Laboratory data

formula, source, heat capacity [J/(mol K)]
"Ca3(PO4)2 (α, 298 K)", measured, 232
Mn (β), measured, 26
CaBr2 (298 K), measured, 75
Sb2O4, measured, 122
FeCl2 (298.15 K), measured, 76
Ni, measured, 26
"P (white, 298 K)", measured, 25
In (face-centred tetragonal), measured, 28
Te (298 K), measured, 26
Li, measured, 23
Co2B (298 K), measured, 59
MgSO4(H2O)7, measured, 370